Values from experiment

[experimental] NaCl (cubic, from single-crystal elastic constants, 295 K): bulk modulus = 25.2 GPa
[experimental] CeOs4P12 (Im-3, filled skutterudite, LaFe4P12 type): bulk modulus = 150 GPa
[experimental] PbF2: bulk modulus = 60.5 GPa
[experimental] NaCl (298 K): bulk modulus = 23.9 GPa
[experimental] Na (298 K): bulk modulus = 6.27 GPa
[experimental] ThSe (8-coordinate, high-pressure phase): bulk modulus = 149 GPa
[experimental] Ca5(PO4)3OH (ceramic, hydroxyapatite, dense, sintered at atmospheric pressure): bulk modulus = 81.5 GPa
[experimental] Pd80P20 (amorphous): bulk modulus = 160 GPa
[experimental] ZnO (P63mc, zincite, adiabatic, constant electric field, 298 K): bulk modulus = 142.6 GPa
[experimental] MgO (from single-crystal elastic constants, 173 K): bulk modulus = 163.9 GPa
[experimental] RbBr (Fm-3m, rock salt, isothermal, from single-crystal constants, 295 K): bulk modulus = 13.13 GPa
[experimental] NaNO3: bulk modulus = 26.7 GPa
[experimental] La (isothermal, 298 K): bulk modulus = 24.3 GPa
[experimental] CaF2: bulk modulus = 82.71 GPa
[experimental] EuMnO3 (orthorhombic, Birch-Murnaghan fit to compression data, 298 K): bulk modulus = 185 GPa
[experimental] Pd (Fm-3m, fcc, annealed, 298 K): bulk modulus = 187 GPa